Laboratory data

Researchers measured KSCN (low-temperature phase, for K) and found that its vacancy migration energy is 0.49 eV.
Researchers measured ZnSe (singly charged vacancy, for Zn) and found that its vacancy migration energy is 1.26 eV.